Reported measurements

## Sn (I41/amd, β (white), to γ-Sn, tI2)
Experimental results
transition pressure: 9.59 GPa

## CuAlO2 (delafossite, onset, to unidentified high-pressure phase, complete by 37 GPa)
Experimental results
transition pressure: 34 GPa

## CO2 (I, to orthorhombic phase III, approximate consensus of experiments)
Experimental results
transition pressure: 12 GPa

## Li (Im-3m, bcc, to fcc, approximate, 180 K)
Experimental results
transition pressure: 7 GPa

## B2O3 (P3121, B2O3-I, to B2O3-II, Ccm2_1, 800 K)
Experimental results
transition pressure: 3.5 GPa

## ZnS (F-43m, zincblende, to NaCl-type structure, static compression)
Experimental results
transition pressure: 15 GPa

## Sn (Im-3m, Sn-V, bcc, to hcp Sn-VI; lower stability limit of new phase, 298 K)
Experimental results
transition pressure: 157 GPa

## CdSe (polycrystal, approximate, resistance drop, 298 K)
Experimental results
transition pressure: 2.5 GPa

## H2 (III, to phase IV, reversible, 300 K)
Experimental results
transition pressure: 220 GPa

## H2O (P42/nmc, ice VI, to ice VII, 298 K)
Experimental results
transition pressure: 2.2 GPa

## AgNO3 (III-IV phase boundary, 273 K)
Experimental results
transition pressure: 4.23 GPa

## Ge (I41/amd, β-Sn, to simple hexagonal, on compression, 298 K)
Experimental results
transition pressure: 75 GPa